Reported measurements

U (polycrystal, alpha, as cast, 298 K) by measurement -> shear modulus 83.4 GPa
UO2 (isotropic average from single-crystal elastic constants, 298 K) by measurement -> shear modulus 87.6 GPa
Fe by measurement -> shear modulus 78.8 GPa
Fe (Im-3m, α, bcc) by measurement -> shear modulus 84 GPa
CaMg(CO3)2 (R-3, dolomite) by measurement -> shear modulus 52 GPa
KCl (Fm-3m, sylvite, torsion about the axis, along [100]) by measurement -> shear modulus 6.42 GPa
Ti (P63/mmc, polycrystal, α, hcp, texture-free, at the β transus, 1155 K) by measurement -> shear modulus 20 GPa
Au (0 K) by measurement -> shear modulus 30.3 GPa